Experiments find that SiC (6H, below 5 K) has a band gap of 3.02 eV.

Experiments find that CdIn2Se4 (298 K) has a band gap of 1.55 eV.

Experiment gives ZnSnAs2 (I-42d, chalcopyrite, direct, 298 K) a band gap of 0.74 eV.

Experiments find that NaI (Tl-activated, approximate) has a band gap of 5.9 eV.

Experiments find that AgInTe2 (I-42d, chalcopyrite) has a band gap of 1.0 eV.

Experiment gives SnO2 (P42/mnm, rutile, approximate, 0 K) a band gap of 3.7 eV.

Experiments find that AlSb (indirect) has a band gap of 1.65 eV.

Experiment gives TlBr (indirect, 300 K) a band gap of 2.68 eV.

Experiment gives InSb (F-43m, zincblende, 77 K) a band gap of 0.23 eV.

Experiment gives Si (unstrained) a band gap of 1.1 eV.

Experiment gives Tl4Sn5S12 (triclinic) a band gap of 1.51 eV.

Experiment gives La3Ge2S8I a band gap of 3.1 eV.

Experiments find that Al2Se3 (α, monoclinic) has a band gap of 3.1 eV.

Experiments find that OsSi2 (Cmce, β-FeSi2 type, indirect, 300 K) has a band gap of 1.4 eV.

Experiments find that Cs3Sb (film, p-type, polycrystalline) has a band gap of 1.6 eV.

Experiments find that HgS (α) has a band gap of 2.1 eV.